As measured, Mg2SiO4 (isotropic average from elastic moduli, 1200 K) is found to have a Poisson's ratio of 0.248.
Ti (polycrystal, commercial purity, 298 K) was studied experimentally, and its Poisson's ratio equals 0.34.
UN (Fm-3m, NaCl type) was studied experimentally, and its Poisson's ratio equals 0.263.
As measured, PbF2 (Fm-3m, fluorite, Hill average of single-crystal constants, 298 K) is found to have a Poisson's ratio of 0.334.
As measured, LiNbO3 (trigonal, Hill average of single-crystal constants, adiabatic, 298 K) is found to have a Poisson's ratio of 0.261.
MnO (Fm-3m, rock salt, Hill average of single-crystal constants, 296 K) was studied experimentally, and its Poisson's ratio equals 0.299.
Cs (Im-3m, bcc, 298 K) was studied experimentally, and its Poisson's ratio equals 0.295.
As measured, Sn (polycrystal, rolled) is found to have a Poisson's ratio of 0.34.
CaCO3 (calcite, isotropic polycrystal average) was studied experimentally, and its Poisson's ratio equals 0.32.
MnAs (from measured elastic constants, load and transverse strain both in basal plane, in the basal plane) was studied experimentally, and its Poisson's ratio equals 0.19.
SiO2 (amorphous) was studied experimentally, and its Poisson's ratio equals 0.164.
As measured, Cu0.706Zn0.294 (298 K) is found to have a Poisson's ratio of 0.34.